Reported measurements

Nb (Im-3m, bcc, hydrogen-free, 293 K) | measured | unit cell a = 3.301 Å
AlPS4 (β, orthorhombic) | measured | unit cell c = 9.05 Å
AlN | measured | unit cell a = 3.11 Å, c = 4.979 Å
Hf2SnN (211 MAX phase) | measured | unit cell a = 3.31 Å, c = 14.3 Å